Laboratory data

Measurements on Mg2SiO4 (ceramic, forsterite, at microwave frequency) yield a static permittivity of 6.8.
By experiment, one obtains for PbCO3 (at 100 MHz, 298 K) a static permittivity of 18.6.
By experiment, one obtains for Pb(Zr0.7Ti0.3)O3 (ceramic, sintered body) a static permittivity of 450.
Measurements on SnO2 (P42/mnm, rutile, at 1-5 x 10^8 Hz, in the basal plane) yield a static permittivity of 14.
By experiment, one obtains for La2MgTiO6 (complex perovskite, at microwave frequency) a static permittivity of 27.6.
Measurements on LiIO3 (α, hexagonal, clamped, in the basal plane, 253 K) yield a static permittivity of 7.9.
By experiment, one obtains for Sr1.6Ca0.4TiO4 (ceramic, at 3 GHz) a static permittivity of 39.2.
By experiment, one obtains for (NH4)2Mg2(SO4)3 (polycrystal, langbeinite, 298 K) a static permittivity of 4.8.
By experiment, one obtains for LaAlO3 (ceramic, perovskite, at microwave frequency) a static permittivity of 23.
By experiment, one obtains for B (approximate) a static permittivity of 12.
Measurements on Mg3B7O13Cl (boracite, tensor component 11, at 500 kHz, along a, 298 K) yield a static permittivity of 14.1.
By experiment, one obtains for AgCl (298 K) a static permittivity of 11.2.
By experiment, one obtains for LiNbO3 (R3c, clamped, congruent composition, along c, 298 K) a static permittivity of 26.7.
Measurements on BaTiO3 (film, at 1 kHz, polycrystalline) yield a static permittivity of 140.
Measurements on BaTi0.3Ga0.35Nb0.35O3 (ceramic, at 5.5 GHz) yield a static permittivity of 47.
By experiment, one obtains for ErFeO3 (real part, at submillimetre wavelengths (100-1000 GHz), near AF-mode AFMR, along b, 300 K) a static permittivity of 23.3.
Measurements on Bi2Mo3O12 (ceramic, at microwave frequency) yield a static permittivity of 19.
Measurements on BaTiO3 (ceramic, poled, constant stress, along poling axis, along c) yield a static permittivity of 1700.
By experiment, one obtains for SrTiO3 (approximate value, 293 K) a static permittivity of 250.
By experiment, one obtains for MgTiO3 (ceramic, modified α-Al2O3 structure, microwave, about 7 GHz) a static permittivity of 17.
Measurements on Mg2Sn (Fm-3m) yield a static permittivity of 23.75.
By experiment, one obtains for PbZr0.4Ti0.4Ni0.1W0.1O3 (ceramic, poled, eps33 at constant stress) a static permittivity of 1600.
By experiment, one obtains for Pb0.95Sr0.05Mn0.5Ta0.5O3 (ceramic, perovskite, at 200 kHz, weak field, approximate, 140 to 230 K) a static permittivity of 80.
Measurements on BaTiO3 (tetragonal perovskite, along a) yield a static permittivity of 3770.
By experiment, one obtains for Bi0.47Na0.47Ba0.06TiO3 (ceramic, poled, along poling axis, constant stress) a static permittivity of 776.
Measurements on TiO2 (P42/mnm, rutile, at 100 MHz, in the basal plane, 290 to 295 K) yield a static permittivity of 86.
Measurements on K0.45Sr0.55La0.06Nb1.73O5.19 (tetragonal tungsten bronze, nominal melt composition, along c, 298 K) yield a static permittivity of 1650.
By experiment, one obtains for PbZn0.25Mn0.25Nb0.5O3 (ceramic, cubic perovskite, 293 K) a static permittivity of 260.
By experiment, one obtains for Mg1.9La0.1Al4Si5O18.05 (ceramic, cordierite type, at 14.3 GHz) a static permittivity of 6.7.
By experiment, one obtains for GaN (P63mc, wurtzite, 300 K) a static permittivity of 9.5.
Measurements on PbNb2O6 (ceramic) yield a static permittivity of 225.
By experiment, one obtains for LiF (cubic, at 16.5 GHz) a static permittivity of 8.9.